Values from experiment

According to lab measurements, C (diamond, donor, doubly ionised N2 2+, for nitrogen pair) has a defect level below the conduction band of 2.786 eV.
In the laboratory, Si (acceptor, substitutional, one of two acceptor levels, for Co) shows a defect level below the conduction band of 0.41 eV.
In the laboratory, SiC (P63mc, 6H, acceptor, Cr3 centre, for Cr) shows a defect level below the conduction band of 0.54 eV.
According to lab measurements, Si (neutron-irradiated n-type, electron trap, tentative assignment, for divacancy) has a defect level below the conduction band of 0.24 eV.
According to lab measurements, Si (donor, for B interstitial) has a defect level below the conduction band of 0.12 eV.
According to lab measurements, GaP (F-43m, zincblende, donor, for Si) has a defect level below the conduction band of 0.082 eV.
According to lab measurements, Si (doubly negative charge state, electron-irradiated, for divacancy) has a defect level below the conduction band of 0.246 eV.
According to lab measurements, Si (charge transition V2(-) to V2(0), for divacancy) has a defect level below the conduction band of 0.41 eV.
According to lab measurements, GaAs (film, thermal activation energy, one of three states of the center, for N-related metastable center) has a defect level below the conduction band of 0.68 eV.
In the laboratory, CdTe (for Cd interstitial) shows a defect level below the conduction band of 0.02 eV.
According to lab measurements, Si (electron trap, for Fe-V-P complex (V = vacancy)) has a defect level below the conduction band of 0.199 eV.
According to lab measurements, Ge (acceptor, 2-/3-, substitutional, for Ag) has a defect level below the conduction band of 0.144 eV.
In the laboratory, Ge (donor, interstitial, dilute limit, for Li) shows a defect level below the conduction band of 0.0093 eV.
According to lab measurements, GaN (for N vacancy complex) has a defect level below the conduction band of 0.35 eV.
In the laboratory, CdSe (donor, shallower of two levels, for Se vacancy) shows a defect level below the conduction band of 0.14 eV.
According to lab measurements, SiC (P63mc, film, 4H, cubic site, 3+/2+ transition, n-type epilayer, for Ti) has a defect level below the conduction band of 0.17 eV.
In the laboratory, GaP (acceptor, one of two levels, for Co) shows a defect level below the conduction band of 0.33 eV.
In the laboratory, Si (double donor, shallow B-center (Te0), thermal activation energy, for Te) shows a defect level below the conduction band of 0.202 eV.
According to lab measurements, SiC (P63mc, 6H, acceptor, for Ti-N pair) has a defect level below the conduction band of 0.6 eV.
According to lab measurements, Si (acceptor, ion-implanted Ge, anneals out at 550 C, for Ge) has a defect level below the conduction band of 0.14 eV.
According to lab measurements, GaP (donor on Ga site, for Si) has a defect level below the conduction band of 0.082 eV.
According to lab measurements, ZnSiP2 (I-42d, donor, for Al) has a defect level below the conduction band of 0.041 eV.
According to lab measurements, GaAs (from 0 K level and linear temperature shift, for Cr, 300 K) has a defect level below the conduction band of 0.57 eV.
According to lab measurements, Si (single acceptor, for oxygen-vacancy pair (A center)) has a defect level below the conduction band of 0.17 eV.
According to lab measurements, C (diamond, deep donor, approximate value, for N) has a defect level below the conduction band of 1.7 eV.
According to lab measurements, GaAs (radiative donor centre, for As vacancy-Cd complex) has a defect level below the conduction band of 0.148 eV.
According to lab measurements, SiC (6H, donor, cubic site c1, for N) has a defect level below the conduction band of 0.138 eV.
According to lab measurements, TiO2 (P42/mnm, rutile, donor, for O vacancy) has a defect level below the conduction band of 0.3 eV.
In the laboratory, Si (acceptor, substitutional, for Au, 298 K) shows a defect level below the conduction band of 0.55 eV.
In the laboratory, Si (float zone, for dislocation) shows a defect level below the conduction band of 0.38 eV.
According to lab measurements, Si (donor, interstitial, tentative assignment, for Ir) has a defect level below the conduction band of 0.16 eV.
According to lab measurements, Si (donor, substitutional, ion-implanted, annealed 500 C, for As) has a defect level below the conduction band of 0.05 eV.